- Nb (2p1/2, for Nb): core-level binding energy (lab-measured) 2465 eV
- NaSCN (1s, for Na): core-level binding energy (lab-measured) 1071.3 eV
- Te (film, Te 3d, lower-energy peak of doublet, unannealed Te/Sb2Te3 film, for Te): core-level binding energy (lab-measured) 573.1 eV
- Na (2p1/2, for Na): core-level binding energy (lab-measured) 30.65 eV
- CsCl (4d5/2, for Cs): core-level binding energy (lab-measured) 74.7 eV
- Co(OH)2 (2p3/2, for Co): core-level binding energy (lab-measured) 781.3 eV
- AlI3 (2p, for Al): core-level binding energy (lab-measured) 74.8 eV
- SnO2 (film, O 1s, lattice oxide component, ALD film, C 1s reference at 285.0 eV, for O): core-level binding energy (lab-measured) 530.1 eV
- Zn0.97Mn0.03O (film, Mn 2p3/2, nominal composition, co-doped 0.01% Sn, Ar sputtered, charge referenced to O 1s at 530.1 eV, for Mn): core-level binding energy (lab-measured) 640.7 eV
- CoP3 (skutterudite, 2p3/2, for P): core-level binding energy (lab-measured) 129.3 eV
- Co (2p1/2, relative to Fermi level, for Co): core-level binding energy (lab-measured) 793.3 eV
- Cu2O (film, 2p3/2, as-deposited electrodeposited layer, for Cu): core-level binding energy (lab-measured) 932.3 eV
- TiO2 (film, 1s, deconvoluted, mixed oxide scale on Ti-Al-N film oxidized at 850 C, for O): core-level binding energy (lab-measured) 529.07 eV
- Zn3P2 (Zn 3s, C 1s reference 285 eV, for Zn): core-level binding energy (lab-measured) 140.1 eV
- Zr0.65Ti0.35O2 (film, 3d3/2, for Zr): core-level binding energy (lab-measured) 184.5 eV
- Sn3O4 (powder, triclinic, 3d3/2, Sn2+ component, C 1s at 284.8 eV, for Sn): core-level binding energy (lab-measured) 494.74 eV